ZrSiO4 is an insulator whose band gap is around 6.5 eV. ZrSe3 possesses a band gap of around 1.1 eV.